Measured properties

BeAl2O4 (Pnma, chrysoberyl, synthetic) by measurement -> density 3.7 g/cm³
MnBr2 (hexagonal, 298 K) by measurement -> density 4.385 g/cm³